Table 4. Band gap of some solids
Material	E_g (eV)
Tl3AsS4	1.8
BaSnS2	2.4